{"formula": "Na3TlF6 (cryolite type)", "source": "experimental", "monoclinic angle β [°]": 90.7}